Values from experiment

[measured] Mg2.92Mn1.75Zn2.33(SO4)(OH)12(H2O)4 (at 589 nm, δ-mooreite, least principal value): refractive index = 1.57
[measured] MgF2 (at 589.3 nm, average over directions): refractive index = 1.382
[measured] SiO2 (amorphous, at 800 nm, fused silica): refractive index = 1.45
[measured] Si (at 1550 nm, wavelength implied by context): refractive index = 3.48
[measured] TiO2 (P42/mnm, at 579 nm, rutile, along c): refractive index = 2.9085
[measured] Al2(PO4)(OH)3 (at 589 nm, augelite, biaxial): refractive index = 1.576
[measured] KAlSi3O8 (at 589 nm, microcline): refractive index = 1.522
[measured] Na6Te(MoO4)6(H2O)22 (at 589 nm, greatest principal value): refractive index = 1.683
[measured] S (Fddd, at 589 nm, alpha orthorhombic, middle principal value, 298 K): refractive index = 2.0377
[measured] MnSiO3 (at 589 nm, rhodonite): refractive index = 1.733
[measured] Al2O3 (at 694.3 nm, ruby, Cr-doped): refractive index = 1.755
[measured] ZrO2 (film, monoclinic, deposited at 300 C, baked at 600 C): refractive index = 1.91
[measured] SnO2 (film, sputtered): refractive index = 2
[measured] Al (at 200 nm): refractive index = 0.11
[measured] ZnSe (F-43m, at 1000 nm, zincblende, Cr2+-doped laser crystal): refractive index = 2.488
[measured] ZnSe (polycrystal, near infrared transmission peak): refractive index = 2.4
[measured] LiF (film, at 2000 nm): refractive index = 1.35
[measured] K5ThF9 (at 589 nm, least principal value): refractive index = 1.397
[measured] Cr (at 600 nm, 298 K): refractive index = 3.1935
[measured] Pb2Mg2Si2O7(OH)2 (at 589 nm, molybdophyllite, along c): refractive index = 1.761
[measured] Y2O3 (film, at 600 nm): refractive index = 1.93
[measured] BeAl2O4 (at 589 nm, chrysoberyl, yellow gem, greatest principal value): refractive index = 1.753
[measured] CaMn(BeOH)2Si5O13(H2O)2 (Pca21, at 589 nm, chiavennite, greatest principal value): refractive index = 1.6
[measured] Mg3Si4O10(OH)2 (at 589 nm, talc, middle principal value): refractive index = 1.592